- Be3Al2Si6O18 (P6/mcc, beryl, 298 K): elastic constant C44 (experimental) 66.1 GPa
- Mg1.82Fe0.18SiO4 (olivine, 298 K): elastic constant C44 (experimental) 63.5 GPa
- KCl (800 K): elastic constant C44 (experimental) 5.57 GPa
- SiO2 (α-quartz, 298 K): elastic constant C44 (experimental) 58.65 GPa
- CsCl (300 K): elastic constant C44 (experimental) 8.063 GPa
- LiIn (293 K): elastic constant C44 (experimental) 26.66 GPa
- ZnS (302 K): elastic constant C44 (experimental) 45.1 GPa
- SiO2 (coesite, 298 K): elastic constant C44 (experimental) 68 GPa
- LiF: elastic constant C44 (experimental) 62 GPa
- KBr (cubic, 298 K): elastic constant C44 (experimental) 5.1 GPa
- SnTe: elastic constant C44 (experimental) 9.7 GPa
- Hg (solid, 83 K): elastic constant C44 (experimental) 12.9 GPa
- KBr (293 K): elastic constant C44 (experimental) 5.1 GPa
- ZnS (cubic, 298 K): elastic constant C44 (experimental) 46.13 GPa
- Cu0.9541Zn0.0459 (298 K): elastic constant C44 (experimental) 74.2 GPa
- RbI (cubic, 260 K): elastic constant C44 (experimental) 2.79 GPa
- Fe (Im-3m, bcc, 298 K): elastic constant C44 (experimental) 112 GPa
- KC24 (stage-2 graphite intercalation compound, 295 K): elastic constant C44 (experimental) 0.89 GPa
- Nb3Sn (24.5 at.% Sn, 300 K): elastic constant C44 (experimental) 39.6 GPa
- Y3Fe5O12 (adiabatic, 298 K): elastic constant C44 (experimental) 76.4 GPa
- Fe3O4 (magnetite, 298 K): elastic constant C44 (experimental) 95.5 GPa
- SiO2 (α-quartz, isothermal, constant field, 298 K): elastic constant C44 (experimental) 58.2 GPa
- TlAl(SO4)2(H2O)12 (298 K): elastic constant C44 (experimental) 8.7 GPa
- Mg0.8Fe0.2SiO3 (orthorhombic): elastic constant C44 (experimental) 81.8 GPa